Laboratory data

YBa2Cu3O7 (ceramic, orthorhombic, oxygen content 7-δ) by measurement -> superconducting temperature 92 K
Sr0.85Nd0.15CuO2 by measurement -> superconducting temperature 40 K
V3Ge (A-15) by measurement -> superconducting temperature 6 K
Mg1.14Mo6.6S8 (hR15) by measurement -> superconducting temperature 3.5 K
YBa2Cu3O6.8 (powder, oxygen content approximate, annealed at 500 C and quenched) by measurement -> superconducting temperature 85 K
HgBa2CaCu2O6 (film, 1212, zero resistance, oxygen content not determined) by measurement -> superconducting temperature 97 K
Hg0.8V0.2Ba2CuO4.3 (1201, midpoint, as synthesised) by measurement -> superconducting temperature 89 K
NdMo6Se8 (Chevrel) by measurement -> superconducting temperature 8.2 K
Tl2Ba2CaCu2O8 (Tl-2212, optimally doped) by measurement -> superconducting temperature 110 K
HgBa2CaCu2O6.5 (nominal oxygen content) by measurement -> superconducting temperature 123 K
Th (crystalline bulk element, uncharged) by measurement -> superconducting temperature 1.39 K
Bi2Sr2Ca2Cu3O10 (film, 2223, zero resistance) by measurement -> superconducting temperature 105 K